Measured properties

Experiment gives Ba(Nd0.5Nb0.5)O3 (Fm-3m, (NH4)3FeF6 type ordered perovskite) a unit cell of a = 8.54 Å.
Experiment gives Tl3Rh(NO2)6 a unit cell of a = 10.91 Å.
Experiments find that YMnO3 (P63cm, hexagonal, LuMnO3 type, cooled from 1100 °C, 298 K) has a unit cell of a = 6.125 Å, c = 11.41 Å.
Experiments find that Os2B5 (P63/mmc, W2B5 type) has a unit cell of a = 2.91 Å, c = 12.91 Å.
Experiment gives C40VOF3 (graphite intercalation compound) a unit cell of c = 18.07 Å.
Experiment gives CsN3 a unit cell of c = 8.04 Å.
Experiment gives Pr (hexagonal) a unit cell of a = 3.67 Å, c = 11.84 Å.
Experiment gives Yb3Sc2Al3O12 (Ia-3d) a unit cell of a = 12.162 Å.